SrLiAl3N4 exhibits an energy gap of approximately 4.7 eV. E_g(CaNbO2N) = 2.0 eV.